Values from experiment

Experiments find that Al2O3 (polycrystal, α, commercial sol-gel fibre, density 3900 kg/m3) has a Young's modulus of 385 GPa. Experiments find that Ni (polycrystal, quasistatic, commercial heat-exchanger material, 300 K) has a Young's modulus of 207 GPa. Experiment gives Ni (film, electrodeposited, 19.8 nm grains) a Young's modulus of 143 GPa. Experiment gives Ba0.87Pb0.03Ca0.10TiO3 (ceramic, composition converted from mass percent) a Young's modulus of 124 GPa. Experiments find that Cu (Fm-3m, fcc) has a Young's modulus of 122.6 GPa. Experiments find that Ti (α, along a) has a Young's modulus of 99.5 GPa. Experiments find that SiC (ceramic, α, sintered, 298 K) has a Young's modulus of 406 GPa. Experiments find that Ag (298 K) has a Young's modulus of 75.842 GPa. Experiments find that Be (P63/mmc, cph) has a Young's modulus of 295 GPa. Experiment gives Au (fcc, 60% cold worked) a Young's modulus of 78.94 GPa. Experiments find that Th (Fm-3m, fcc, 298 K) has a Young's modulus of 72.4 GPa. Experiments find that ZrC has a Young's modulus of 402 GPa. Experiment gives Pd (film, before hydrogen exposure) a Young's modulus of 128 GPa. Experiment gives Si3N4 (amorphous, film, 301 nm thick film) a Young's modulus of 241 GPa. Experiment gives SiC (ceramic, pressureless sintered, 98.5% SiC) a Young's modulus of 420 GPa. Experiment gives SiC (fibre) a Young's modulus of 480 GPa. Experiment gives Si ((100) face, undoped, 20 nm indentation depth, 298 K) a Young's modulus of 168 GPa. Experiment gives WC (298 K) a Young's modulus of 682 GPa. Experiments find that Si3N4 (ceramic, hot-pressed tool material) has a Young's modulus of 300 GPa. Experiment gives TiO2 (film, sputtered or ion-assisted PVD coating) a Young's modulus of 110 GPa. Experiment gives Y3Al5O12 (Nd-doped laser crystal) a Young's modulus of 300 GPa. Experiments find that MgAl2O4 (ceramic) has a Young's modulus of 260 GPa. Experiment gives BaB6 (298 K) a Young's modulus of 385 GPa. Experiments find that Fe (298 K) has a Young's modulus of 205 GPa.